Reported measurements

compound & method & cohesive energy [kcal/mol] \\
\hline
Dy (enthalpy of atomization at 298 K, 298 K) & experiment & 71 \\
Cu (heat of sublimation at 25 C, 298 K) & experiment & 81 \\
Mg (enthalpy of atomisation at 298 K, 298.15 K) & experiment & 35 \\
Ba (Im-3m, bcc, atomization enthalpy at 298 K, 298 K) & experiment & 42 \\
Al (enthalpy of atomization at 300 K, 300 K) & experiment & 77 \\
V (bcc, heat of sublimation) & experiment & 123 \\
Ti (heat of sublimation at melting point) & experiment & 107.7 \\
VB2 (derived from formation enthalpy at 298 K) & experiment & 438.2 \\
Ni (fcc, sublimation enthalpy to monatomic gas, 298.15 K) & experiment & 102.8 \\
Ag (heat of sublimation to free atoms, 298 K) & experiment & 69 \\
Hf (P63/mmc, α, A3, heat of sublimation at 298 K, 298 K) & experiment & 148 \\
Mo (heat of sublimation, approximate) & experiment & 160 \\